Experiment gives Re2O7 (298 K) a heat capacity of 166 J/(mol K).
Experiment gives Zn (mean over 0 to 100 °C, 273 to 373 K) a heat capacity of 26 J/(mol K).
Experiments find that Ca (mean over range, 273 to 373 K) has a heat capacity of 25 J/(mol K).
Experiment gives MgF2 (P42/mnm, sellaite, 298 K) a heat capacity of 62 J/(mol K).
Experiments find that Sm2O3 (monoclinic, 300 K) has a heat capacity of 113 J/(mol K).
Experiments find that Gd2O3 (monoclinic, 298 K) has a heat capacity of 107 J/(mol K).
Experiments find that NaI (298 K) has a heat capacity of 52 J/(mol K).
Experiments find that GeO2 (crystal II, 298.15 K) has a heat capacity of 50 J/(mol K).
Experiment gives Mg (P63/mmc, hcp, 293 K) a heat capacity of 25 J/(mol K).
Experiment gives Mo (Im-3m, bcc, 298 K) a heat capacity of 23 J/(mol K).
Experiments find that CaB4O7 (298 K) has a heat capacity of 158 J/(mol K).
Experiment gives Ni (298 K) a heat capacity of 24 J/(mol K).
Experiments find that MgFe2O4 (α, 298 K) has a heat capacity of 144 J/(mol K).
Experiment gives CsF (298 K) a heat capacity of 51 J/(mol K).
Experiment gives Ag2CO3 (P21, monoclinic, 298 K) a heat capacity of 112 J/(mol K).
Experiments find that SiO2 (amorphous, fused silica, 298 K) has a heat capacity of 44 J/(mol K).